Measured properties

Task: give the experimental result for SrMoO4 (I41/a, powder, scheelite, along c, 923 K).
Answer: linear thermal expansion coefficient 26 10⁻⁶/K

Task: give the experimental result for Tm2O3 (373 to 573 K).
Answer: linear thermal expansion coefficient 7.1 10⁻⁶/K

Task: give the experimental result for RbI (Fm-3m, NaCl structure, 300 K).
Answer: linear thermal expansion coefficient 38 10⁻⁶/K

Task: give the experimental result for CaSrZr8(PO4)12 (NZP type, along c, 298 to 773 K).
Answer: linear thermal expansion coefficient 1.1 10⁻⁶/K

Task: give the experimental result for BaZrO3 (298 to 1273 K).
Answer: linear thermal expansion coefficient 8.5 10⁻⁶/K

Q: What linear thermal expansion coefficient has been measured for CdTe (F-43m, zincblende)?
A: 4.7 10⁻⁶/K.

Task: give the experimental result for LaNbO4 (I41/a, scheelite, Mg-doped, from unit cell expansion, 763 to 1273 K).
Answer: linear thermal expansion coefficient 11 10⁻⁶/K

Q: What linear thermal expansion coefficient has been measured for Mg (polycrystal, 293 to 373 K)?
A: 26 10⁻⁶/K.

Task: give the experimental result for Ru (polycrystal, 286 to 305 K).
Answer: linear thermal expansion coefficient 6.8 10⁻⁶/K

Q: What linear thermal expansion coefficient has been measured for La0.58Sr0.4Co0.2Fe0.8O3 (ceramic, oxygen-deficient, 98.5% dense, 293 to 1273 K)?
A: 17 10⁻⁶/K.

Task: give the experimental result for Fe (α, 600 K).
Answer: linear thermal expansion coefficient 15 10⁻⁶/K

Task: give the experimental result for Al (99.0% purity, 293 to 473 K).
Answer: linear thermal expansion coefficient 24 10⁻⁶/K